Task: give the experimental result for V2O3 (film, polycrystalline).
Answer: work function 4.9 eV

Task: give the experimental result for Rh (apparent Richardson value, uncorrected for temperature dependence).
Answer: work function 4.81 eV

Q: What work function has been measured for Fe (β, Richardson plot value, 1040 to 1180 K)?
A: 4.48 eV.

Task: give the experimental result for Cd (hcp).
Answer: work function 4.1 eV

Q: What work function has been measured for Th (film, film on W substrate)?
A: 3.44 eV.

Task: give the experimental result for B (relatively uncertain value).
Answer: work function 4.45 eV

Q: What work function has been measured for In2O3 (film, polycrystalline)?
A: 5 eV.

Task: give the experimental result for ZnO (thermal work function, n-type).
Answer: work function 4.84 eV

Q: What work function has been measured for Ru (close-packed hexagonal)?
A: 4.52 eV.

Q: What work function has been measured for Ba3Er4O9 (thermionic, 1300 K)?
A: 2.25 eV.

Q: What work function has been measured for K (approximate)?
A: 2.25 eV.

Q: What work function has been measured for Nb ((110) face)?
A: 4.63 eV.

Task: give the experimental result for Rb.
Answer: work function 2.09 eV

Task: give the experimental result for LaB6 (film, evaporated onto Re).
Answer: work function 2.72 eV

Q: What work function has been measured for W (Richardson plot)?
A: 4.52 eV.

Task: give the experimental result for Au.
Answer: work function 5.47 eV

Q: What work function has been measured for WSi2 (approximate mid-value of reported values)?
A: 4.7 eV.

Q: What work function has been measured for C (approximate, surface state affects value)?
A: 4.36 eV.

Q: What work function has been measured for W (clean surface, approximate)?
A: 4.6 eV.

Q: What work function has been measured for Re (Richardson constant b)?
A: 5.1273 eV.

Task: give the experimental result for LaB6.
Answer: work function 2.74 eV

Task: give the experimental result for Mg (approximate, surface state affects value).
Answer: work function 3.7 eV

Q: What work function has been measured for Ni (film, as evaporated)?
A: 5.04 eV.

Task: give the experimental result for Rh (polycrystal, Richardson fit with A = 100).
Answer: work function 4.9 eV

Task: give the experimental result for Re (P63/mmc, hexagonal close-packed, Richardson value).
Answer: work function 4.8 eV

Task: give the experimental result for Cd (approximate, surface state affects value).
Answer: work function 4.04 eV

Task: give the experimental result for Ge (Fd-3m, diamond).
Answer: work function 4.66 eV

Q: What work function has been measured for C (vitreous carbon, spacecraft surface material)?
A: 4.8 eV.

Task: give the experimental result for Mn (film, polycrystalline).
Answer: work function 4.1 eV

Task: give the experimental result for PrB6 (apparent (Richardson) work function).
Answer: work function 3.46 eV

Task: give the experimental result for Dy2O3 (effective thermionic work function at T, 1850 K).
Answer: work function 3 eV

Q: What work function has been measured for Si ((111) face, p-type, 2000 ohm cm, ion-bombarded and annealed)?
A: 4.73 eV.